Measured properties

- Cd2V2O7: unit cell (measured) a = 7.09 Å, b = 9.09 Å, c = 4.96 Å
- Nd0.5Ca0.2Sr0.3MnO3 (polycrystal, orthorhombic perovskite): unit cell (measured) a = 5.42 Å, b = 7.64 Å, c = 5.41 Å
- Th0.9Ge2 (oC12): unit cell (measured) a = 16.64 Å, b = 4.02 Å, c = 4.16 Å
- Li0.49CoO2 (R-3m, O3, electrochemically delithiated): unit cell (measured) c = 14.42 Å
- Na0.227K0.004Ca0.769Al1.769Si2.231O8 (powder, transitional anorthite, low (bytownite), natural): unit cell (measured) a = 8.17 Å, b = 12.87 Å, c = 14.19 Å
- U33Co12Ni55 (P63/mmc, MgNi2 type): unit cell (measured) a = 4.96 Å, c = 16.4 Å
- U2Al3Cu7 (P6/mmm, CaCu5 type): unit cell (measured) a = 5.08 Å, c = 4.16 Å
- Mg0.75Mn0.25Fe2O4 (Fd-3m, ceramic, spinel, quenched from 1000 C): unit cell (measured) a = 8.42 Å
- Ge7Sb2Te10 (trigonal): unit cell (measured) c = 10.29 Å
- LaNb3O9 (monoclinic): unit cell (measured) a = 5.44 Å, b = 7.66 Å, c = 16.32 Å
- LaCo4Sb10Sn2 (Im-3, filled skutterudite): unit cell (measured) a = 9.09 Å
- Na8Pb2(Ge2S6)2 (monoclinic): unit cell (measured) a = 6.84 Å, b = 11.78 Å, c = 7.74 Å